Reported measurements

MgFe2O4 (at 589 nm) | measured | reflectance 16 %
CsAl(SO4)2(H2O)12 (at 22000 nm, alum) | measured | reflectance 6.5 %